Measured properties

According to lab measurements, Sb2Se3 (3 short bonds, second Sb site, for Sb-Se) has a bond length of 2.732 Å.
In the laboratory, RuO2 (P42/mnm, rutile, for Ru-O) shows a bond length of 1.98 Å.
In the laboratory, Fe2P2S6 (C2/m, for Fe-S) shows a bond length of 2.54 Å.
In the laboratory, In2MgO4 (spinel, for In-O) shows a bond length of 2.25 Å.